composition & method & static permittivity \\
\hline
S (orthorhombic, at 75 cm wavelength, along b) & experiment & 3.85 \\
InI & experiment & 25.7 \\
Ca0.67Nd0.33Ti0.67Al0.33O3 (perovskite, at microwave frequency) & experiment & 41.98 \\
Al2O3 (R-3c, sapphire, 10^4 to 9x10^9 Hz, along c, 573 K) & experiment & 12.07 \\
Si3N4 (amorphous, film, RF sputtered) & experiment & 6.8 \\
ZnO (along c) & experiment & 8 \\
La(Mg0.5Ti0.5)O3 (ceramic, microwave frequency, sol-gel prepared) & experiment & 27 \\
BaTi0.9Hf0.1O3 (ceramic, rhombohedral, 298 K) & experiment & 1450 \\
Al2O3 (ceramic, typical value for alumina ceramic) & experiment & 10 \\
GaAs (clamped) & experiment & 12.3 \\
Pb0.2Ca0.8Zr0.2Fe0.4Nb0.4O3 (ceramic, at microwave frequency) & experiment & 55 \\
Bi6Zn2Ta4O21 (ceramic, β-BZT, sintered in N2, reduced density) & experiment & 64.5 \\